Experimental results

compound & method & band gap [eV] \\
\hline
CuInS2 (I-42d, film, chalcopyrite, solar cell absorber) & experiment & 1.5 \\
CdS (direct) & experiment & 2.5 \\